Laboratory data

In the laboratory, C (graphite β, rhombohedral) shows a density of 2.266 g/cm³. In the laboratory, Li2SeO4(H2O) shows a density of 2.565 g/cm³. In the laboratory, Fe6Ge5Li (C2/m, monoclinic, directly measured, not X-ray density) shows a density of 7.16 g/cm³. In the laboratory, (Mg0.92Fe0.075)2SiO4 (olivine, 298 K) shows a density of 3.299 g/cm³. In the laboratory, Pb4Zn2(SO4)(SiO4)(Si2O7) (queitite) shows a density of 6.07 g/cm³. According to lab measurements, Ca2Al(AlSi3O10)(OH)2 (Pma2, prehnite) has a density of 2.9 g/cm³. According to lab measurements, Cr7C3 has a density of 6.92 g/cm³. In the laboratory, Zn1.2Ti0.15Zr0.05Fe1.6O4 (α) shows a density of 5.24 g/cm³. According to lab measurements, Al6Si2O13 has a density of 3 g/cm³. According to lab measurements, Dy (298 K) has a density of 8.54 g/cm³. According to lab measurements, Pb2GaF2(SeO3)2Cl (monoclinic, calculated from X-ray cell) has a density of 6.073 g/cm³. In the laboratory, Na4Sn3F10 (C2/c) shows a density of 3.42 g/cm³.